Experimental results

## Zn (polycrystal, textured sheet rolled to 0.65 mm, along transverse direction)
Experimental results
linear thermal expansion coefficient: 14 10⁻⁶/K

## PbWO4 (I41/a, PbWO4-I, scheelite type, along c, 600 to 800 K)
Experimental results
linear thermal expansion coefficient: 28 10⁻⁶/K

## (ZrO2)0.89(Sc2O3)0.11
Experimental results
linear thermal expansion coefficient: 10 10⁻⁶/K

## La0.7Ca0.3Cr0.5Ti0.5O3 (perovskite, in air, oxygen content 3-delta, 300 to 1270 K)
Experimental results
linear thermal expansion coefficient: 10 10⁻⁶/K

## MgO (mean linear, 273 to 1273 K)
Experimental results
linear thermal expansion coefficient: 14 10⁻⁶/K

## C (diamond, 298 K)
Experimental results
linear thermal expansion coefficient: 0.89 10⁻⁶/K

## BaSi2O5
Experimental results
linear thermal expansion coefficient: 14 10⁻⁶/K

## Be (along c, 123 K)
Experimental results
linear thermal expansion coefficient: 1.6 10⁻⁶/K